Experimental results

composition	melting point (lab-measured) [K]
PbNa2P2O7	1089
H2 (solid, orthohydrogen, at triple point)	14.05